Values from experiment

Q: What linear thermal expansion coefficient has been measured for Al (polycrystal, 99.8% commercial purity)?
A: 23.5 10⁻⁶/K.

Task: give the experimental result for WC (simple hexagonal, along a, 273 to 1073 K).
Answer: linear thermal expansion coefficient 5 10⁻⁶/K

Q: What linear thermal expansion coefficient has been measured for LiTaO3 (along a, 273 to 383 K)?
A: 16.1 10⁻⁶/K.

Task: give the experimental result for SiC (ceramic, hot isostatically pressed, zero porosity, 303 to 1273 K).
Answer: linear thermal expansion coefficient 3.5 10⁻⁶/K

Task: give the experimental result for MnCO3 (rhodochrosite, along c, 297 to 773 K).
Answer: linear thermal expansion coefficient 19.2 10⁻⁶/K

Q: What linear thermal expansion coefficient has been measured for SiO2 (α-quartz, along c, 293 K)?
A: 7.48 10⁻⁶/K.

Task: give the experimental result for Mn (303 to 773 K).
Answer: linear thermal expansion coefficient 29.8 10⁻⁶/K

Task: give the experimental result for Rh2O3 (in the basal plane, 300 K).
Answer: linear thermal expansion coefficient 5.35 10⁻⁶/K

Task: give the experimental result for LiAlSiO4 (high eucryptite, along c).
Answer: linear thermal expansion coefficient -16 10⁻⁶/K

Task: give the experimental result for PbFe12O19 (powder, M-type hexaferrite, along c, 298 to 1273 K).
Answer: linear thermal expansion coefficient 18.34 10⁻⁶/K

Task: give the experimental result for Al2O3 (ceramic, 99.9% alumina, ivory grade, 298 to 1073 K).
Answer: linear thermal expansion coefficient 7.8 10⁻⁶/K

Q: What linear thermal expansion coefficient has been measured for MgO (along a, 273 to 1273 K)?
A: 13.5 10⁻⁶/K.

Q: What linear thermal expansion coefficient has been measured for LuVO4 (I41/amd, zircon, along a, 12 to 300 K)?
A: 0.7 10⁻⁶/K.

Q: What linear thermal expansion coefficient has been measured for Cu (lead frame material)?
A: 17.6 10⁻⁶/K.

Q: What linear thermal expansion coefficient has been measured for Si (diamond structure, 298 K)?
A: 2.6 10⁻⁶/K.

Task: give the experimental result for Cu (commercially pure, approximate, 293 to 373 K).
Answer: linear thermal expansion coefficient 16 10⁻⁶/K

Task: give the experimental result for Fe (398 K).
Answer: linear thermal expansion coefficient 13.2 10⁻⁶/K

Task: give the experimental result for Ge (cubic, 298 K).
Answer: linear thermal expansion coefficient 5.8 10⁻⁶/K

Q: What linear thermal expansion coefficient has been measured for Si (Fd-3m, diamond, 295.65 K)?
A: 2.581 10⁻⁶/K.

Q: What linear thermal expansion coefficient has been measured for GaP (300 K)?
A: 4.65 10⁻⁶/K.

Q: What linear thermal expansion coefficient has been measured for Mg (polycrystal, extruded at 350 C)?
A: 29 10⁻⁶/K.

Q: What linear thermal expansion coefficient has been measured for Al2O3 (298 K)?
A: 6.66 10⁻⁶/K.

Q: What linear thermal expansion coefficient has been measured for Se (293 K)?
A: 44 10⁻⁶/K.

Task: give the experimental result for ZrN (Fm-3m, rocksalt, 298 K).
Answer: linear thermal expansion coefficient 7.8 10⁻⁶/K